Measured properties

formula	thermal conductivity (measured) [W/(m K)]
Ge0.97Mn0.03Te (polycrystal, 1e+21 carriers per cm³, rhombohedral, lattice part, 298 K)	2.03
Cu (373 K)	390
Mg2Si	8
AlN (ceramic, commercial substrate ceramic)	170
Si (film, p-type polysilicon, sheet resistance 225 ohm, 300 K)	18
Al2SiO5 (kyanite, along a, 366.5 K)	14.9
Ni (99% purity, 100 K)	78
ZnO (liquid route synthesis, fine-grained, 1000 K)	7
CsBr (223 K)	1.2
Mg (at either 0 C or 20 C, 273 to 293 K)	172
LaSi3N5 (ceramic)	4.1
CaF2 (Kodak Irtran 3)	9.7